Measured properties

Q: What refractive index has been measured for PuO2 (at 589 nm)?
A: 2.4.

Q: What refractive index has been measured for NaAlSi2O6 (jadeite, approximate mean value, natural mineral)?
A: 1.666.